Values from experiment

composition	heat capacity (experimental) [J/(mol K)]
Al6Si2O13 (298 K)	325.4
Tb (293 K)	27
Ti (273 K)	23.9
PbF2 (298.15 K)	72.3
Pr (298 K)	27.4
Cu (300 K)	24.24
NaHF2 (298 K)	75
Bi2Sr2CaCu2O8 (approximate value, nominal composition, 290 K)	302
Re (hexagonal, 298 K)	25.7
TiCl2 (298.15 K)	69.831
Ti (P63/mmc, α, 298 K)	25.8
CdTe (300 K)	50.4
Bi (300 K)	25.9
Zn (polycrystal, commercial, 0.08% Pb, hot-rolled, 273 to 373 K)	25.7
K2O2 (298 K)	99
Cu3As (298.15 K)	93.08
Se (amorphous, 291 to 311 K)	31.4
MgSiO3 (clinoenstatite, 298 K)	81.9
ThO2 (298 K)	67.2
TlNO3 (290.6 K)	98
Si (Au-doped, 298 K)	20
HBO2 (orthorhombic, 298.15 K)	54.4
Mg(OH)2 (P-3m1, brucite, 298 K)	77.27
Bi (historical 1819 data)	25.2